Experimental results

formula & method & density [g/cm³] \\
\hline
I2 & experiment & 4.9 \\
NaSb(OH)6 (P42/n, mopungite, measured specific gravity) & experiment & 3.2 \\
Hg4SbO3(OH)3 (Cm, shakhovite, from specific gravity) & experiment & 8.4 \\
RbZnBP2O8 (triclinic, calculated from X-ray cell) & experiment & 3.3 \\
LiI(H2O)2 & experiment & 2.6 \\
KF (carobbiite) & experiment & 2.5 \\
Mn3O4 (α, hausmannite) & experiment & 4.8 \\
Ga (Cmce, A11, orthorhombic) & experiment & 5.9 \\
As (yellow, cubic, 293.2 K) & experiment & 2 \\
Mg2Ni (Mg2Ni type) & experiment & 3.5 \\
Pb0.92La0.08Zr0.4Ti0.6O3 (ceramic) & experiment & 7.8 \\
SiO2 (β-quartz, 846 K) & experiment & 2.5 \\
Ca2Al0.57Fe1.43O5 (Ima2, X-ray density) & experiment & 3.9 \\
Sb (metallic allotrope) & experiment & 6.7 \\
Mg (P63/mmc, hcp, printed as specific gravity, 293 K) & experiment & 1.7 \\
BaCl2(H2O) & experiment & 3.3 \\